Laboratory data

Researchers measured CeO2 (film, chemical diffusion coefficient, for Li) and found that its diffusion coefficient is 5.2e-13 cm²/s.

When AgBr (doped with 1 mol% CdBr2, pressed tablets, for Cd, 573 K) is measured, the diffusion coefficient is 1.24e-08 cm²/s.

When PbS (for Ni, 800 K) is measured, the diffusion coefficient is 2e-05 cm²/s.

Researchers measured CdSe (interdiffusion, metal saturated, extrapolated to pure compound, for Te, 723 K) and found that its diffusion coefficient is 2e-17 cm²/s.

Researchers measured PbSe (film, epitaxial film, atomic hydrogen, for H, 344 K) and found that its diffusion coefficient is 1.4e-13 cm²/s.

When Ge (for As, 1048 K) is measured, the diffusion coefficient is 2.2e-11 cm²/s.

When Ti (Im-3m, β, for Ti, 1184.15 K) is measured, the diffusion coefficient is 9.59e-10 cm²/s.

When Ag (chemical diffusion, 7.99 at.% Zn alloy, for Zn, 1023 K) is measured, the diffusion coefficient is 4.6e-09 cm²/s.